Measurements on SiO2 (amorphous) yield a refractive index of 1.462.
By experiment, one obtains for GeS2 (middle principal value) a refractive index of 2.3.
Measurements on CaCO3(H2O)6 (at 589 nm, ikaite, least principal value) yield a refractive index of 1.455.
By experiment, one obtains for ZnS (at 589.3 nm, uniaxial crystal, along c) a refractive index of 2.378.
By experiment, one obtains for TiO2 (I41/amd, at 532 nm, anatase, bulk, in the basal plane, 298 K) a refractive index of 2.5.
Measurements on ZnSe (infrared window material) yield a refractive index of 2.4.
Measurements on MgSe (at 589 nm, cubic) yield a refractive index of 2.44.
Measurements on MgF2 (film, at 2500 nm, indicative, varies with preparation) yield a refractive index of 1.312.
Measurements on (NH2OH)2H2GeF6(H2O)2 (at 589 nm, greatest principal value) yield a refractive index of 1.443.
By experiment, one obtains for MnAl2Si2O6(OH)4 (Ccce, at 589 nm, carpholite, middle principal value) a refractive index of 1.629.
Measurements on Al2O3 (film, at 600 nm, electron-beam evaporated) yield a refractive index of 1.62.
By experiment, one obtains for Ca2(IO3)2CrO4 (P21/c, at 589 nm, dietzeite, middle principal value) a refractive index of 1.842.
By experiment, one obtains for As40S60 (amorphous, film, at 632.8 nm, before light exposure, film under 100 nm thick) a refractive index of 2.46.
Measurements on TlCl (at 589 nm, cubic) yield a refractive index of 2.247.
Measurements on Mg (film, at 450 nm, cathodically sputtered) yield a refractive index of 0.26.
By experiment, one obtains for MgBaF4 (at 587.725 nm, middle principal value, 295 K) a refractive index of 1.4666.